Reported measurements

formula & method & unit cell \\
\hline
LiFeTiO4 (spinel) & experiment & a = 8.35 Å \\
Na2Fe3(PO4)3 (powder, alluaudite-type) & experiment & a = 11.849 Å, b = 12.539 Å, c = 6.486 Å \\
Ru2B3 (P63/mmc, powder, W2B5 type, arc-melted) & experiment & a = 2.904 Å, c = 12.812 Å \\
MnN0.638 (η, face-centred tetragonal, composition from 14 wt% N) & experiment & a = 4.207 Å, c = 4.129 Å \\